Ag₃Sb
Band gap: 0 eV

silver monobromide
Band gap: 2.6 eV

Ag₈GeTe₆
Band gap: 0.43 eV

Ag₂ZnSiS₄
Band gap: 3.28 eV

Ag₂HgSnS₄
Band gap: 1.38 eV

CdAg
Band gap: 0 eV

AgGaSnSe₄
Band gap: 1.7 eV

Ag₂SnTe₃
Band gap: 0.08 eV

AgInSnSe₄
Band gap: 0.94 eV

CuAgZnSnS₄
Band gap: 1.4 eV